Laboratory data

Experiments find that WSe2 (P63/mmc, 2H) has a density of 9.4 g/cm³.
Experiments find that SiO2 (amorphous, film, thermal oxide, high-pressure steam) has a density of 2.32 g/cm³.
Experiments find that PbSO4 (anglesite, printed as specific gravity) has a density of 6.38 g/cm³.
Experiment gives Pb5(PO4)3Cl (pyromorphite) a density of 7.01 g/cm³.